Values from experiment

compound & method & magnetic order \\
\hline
Eu3Fe5O12 (polycrystal, garnet) & experiment & ferrimagnetic \\
UPd2In (Fm-3m, MnCu2Al type) & experiment & antiferromagnetic \\
Bi0.5Sr0.5Fe0.5Cr0.25Nb0.25O3 (ceramic, double perovskite, spin-frustrated) & experiment & ferromagnetic \\
Fe0.467V0.533 (Pm-3m, CsCl type (B2)) & experiment & ferromagnetic \\